Reported measurements

formula	electron affinity (measured) [eV]
AlAs (F-43m, zincblende, 298 K)	3.51
AlAs (298 K)	3.51